Measured properties

formula	Young's modulus (measured) [GPa]
Fe80P16C3B1 (amorphous)	135
NbTiVZr (from compression stress-strain curve, 298 K)	80
Al (maximum over crystal directions)	75.8
V (bcc)	125
Mo (drawn wire, approximate)	358
Al3Ti (I4/mmm, DO_22, 298 K)	216
Cr (film, sputtered thin film)	180
WC	717
Al2O3 (ceramic, 99.9% Al2O3, translucent)	385
Cu0.71Zn0.29 (polycrystal, 70/30 brass)	120
W (along [100], 293 K)	390
ZnS	76